Some typical values of the band gap are 0 eV for La₅Si₃ and 1.0 eV for LaMnPO.